Values from experiment

[measured] InS (298.15 K): standard entropy = 67 J/(mol K)
[measured] CaSO4(H2O)0.5 (β-hemihydrate, 298 K): standard entropy = 134.3 J/(mol K)
[measured] Bi (trigonal, 298 K): standard entropy = 56.9 J/(mol K)
[measured] NH4NO3 (solid, 298 K): standard entropy = 150.6 J/(mol K)
[measured] TaN (298 K): standard entropy = 42.677 J/(mol K)
[measured] Fe2O3 (haematite, 298 K): standard entropy = 87 J/(mol K)
[measured] Bi2S3 (298 K): standard entropy = 200 J/(mol K)
[measured] ThC2 (monoclinic): standard entropy = 69 J/(mol K)